Reported measurements

formula	Knoop hardness (lab-measured) [GPa]
SiC (1 kg load)	28
ZrB2 (500 g load, approximate value)	17
MgAl2O4 (polycrystal, minimum versus grain size, 5-14 um grains, 1 kg load, 298 K)	9.6
YB6 (polycrystal, load 980 mN)	19.12
Al2O3 (ceramic, 1 kg load, 99.5% purity, 3.9 g/cm3, grain size 6 um)	14.1
B4C (ceramic, 40 N load, some free carbon present)	18.9
SiC (ceramic, 500 g load, mixed 4H/6H, powder with 0.6 wt% O)	22.75
ZrO2 ((100) face, monoclinic, load above 1 N, along [010])	5.8
B4C (rhombohedral)	31.4
Si3N4	34.2
ZrC (Fm-3m, NaCl structure, maximum over indenter orientations and crystal faces)	22.5